By experiment, one obtains for Ag (film, electrodeposited from chloride bath, as deposited) a microindentation hardness of 87 kgf/mm².
Measurements on CrSi (50 g load) yield a microindentation hardness of 1000 kgf/mm².
By experiment, one obtains for SiC (P63mc, 6H) a microindentation hardness of 3340 kgf/mm².
By experiment, one obtains for ZrN (Fm-3m, B1, 30 g load) a microindentation hardness of 1990 kgf/mm².